Laboratory data

As measured, Yb2O3 is found to have a refractive index of 1.94.